Measured properties

Mg was studied experimentally, and its longitudinal speed of sound equals 5.8 km/s.

As measured, SiO2 (quartz) is found to have a longitudinal speed of sound of 5.7 km/s.

LiIO3 (hexagonal, along c, 293 K) was studied experimentally, and its longitudinal speed of sound equals 4.3 km/s.

SiO2 (amorphous, fused silica) was studied experimentally, and its longitudinal speed of sound equals 6 km/s.

As measured, Lu (293 K) is found to have a longitudinal speed of sound of 2.8 km/s.

As measured, BaF2 (Fm-3m, fluorite, Hill average, 298 K) is found to have a longitudinal speed of sound of 4.3 km/s.

Fe2O3 (298 K) was studied experimentally, and its longitudinal speed of sound equals 7.9 km/s.

BaTiO3 (thickness mode of piezoelectric plate) was studied experimentally, and its longitudinal speed of sound equals 5.5 km/s.

Pb was studied experimentally, and its longitudinal speed of sound equals 2.1 km/s.

As measured, Pt (plate (bulk) velocity) is found to have a longitudinal speed of sound of 4 km/s.

Y3Al5O12 (garnet, along [110], 298 K) was studied experimentally, and its longitudinal speed of sound equals 8.6 km/s.

Ge (along [001], 77 K) was studied experimentally, and its longitudinal speed of sound equals 5 km/s.

Fe (isotropic average from elastic moduli, 298 K) was studied experimentally, and its longitudinal speed of sound equals 6 km/s.

Ba6Gd2Al4O15 (ceramic, about 95% dense ceramic, 298 K) was studied experimentally, and its longitudinal speed of sound equals 4.9 km/s.

As measured, KAl2(AlSi3O10)(OH)2 (muscovite) is found to have a longitudinal speed of sound of 5.8 km/s.

As measured, GaP (F-43m, zincblende, along [110], 300 K) is found to have a longitudinal speed of sound of 6.3 km/s.